Experiment gives Ca3Al2Si3O12 (Ia-3d, grossular garnet, from unit cell) a density of 3.6 g/cm³.
Experiment gives CsCdDySe3 (153 K) a density of 5.755 g/cm³.
Experiments find that Pb2Ca6(SO4)2(OH)2(H2O)4Mn(Si3O9)2 (C2/m, roeblingite, calculated from X-ray cell) has a density of 3.44 g/cm³.
Experiment gives Al (metal wire or fibre) a density of 2.7 g/cm³.
Experiments find that Sm(NO3)3(H2O)6 (P-1) has a density of 2.375 g/cm³.
Experiment gives KCl (sylvite, printed as specific gravity) a density of 1.99 g/cm³.
Experiment gives Bi (α) a density of 9.808 g/cm³.
Experiments find that Rb2O4 has a density of 3.1 g/cm³.
Experiment gives C (P63/mmc, graphite, 293 K) a density of 2.266 g/cm³.
Experiments find that Lu2Te3 has a density of 7.8 g/cm³.
Experiment gives Sn (β (white, tetragonal), 293 K) a density of 7.265 g/cm³.
Experiments find that Zr2Al3C4 (ceramic) has a density of 4.73 g/cm³.
Experiments find that Na2H2P2O6(H2O)6 (monoclinic) has a density of 1.84 g/cm³.
Experiments find that ZnO (zincite, specific gravity of mineral) has a density of 5.7 g/cm³.
Experiments find that Cs2PoBr6 (face-centered cubic) has a density of 4.75 g/cm³.
Experiments find that KHSO4 (298 K) has a density of 2.31 g/cm³.
Experiments find that FeAsS (arsenopyrite, specific gravity of mineral) has a density of 6.1 g/cm³.
Experiment gives FeAl2O4 (Fd-3m, hercynite, spinel, 298 K) a density of 4.265 g/cm³.
Experiment gives CaCrO4(H2O)2 (orthorhombic) a density of 2.5 g/cm³.
Experiments find that YBa2Cu3O7 (X-ray density from unit cell dimensions) has a density of 6.383 g/cm³.
Experiment gives SiB4 (R-3m, boron-carbide type, 300 K) a density of 2.44 g/cm³.
Experiments find that As2S3 (orpiment, 298 K) has a density of 3.49 g/cm³.
Experiments find that Fe2.43Mg0.42Ca0.12Mn0.03Al2Si3O12 (Ia-3d, garnet) has a density of 4.183 g/cm³.
Experiments find that Na2In2GeSe6 (monoclinic, calculated from X-ray cell) has a density of 4.38 g/cm³.